{"formula": "NaHSO4(H2O)", "source": "measured", "melting point [°C]": 60}
{"formula": "HfC", "source": "measured", "melting point [°C]": 3940}
{"formula": "AuSn", "source": "measured", "melting point [°C]": 420}
{"formula": "In3SbTe2", "source": "measured", "melting point [°C]": 554}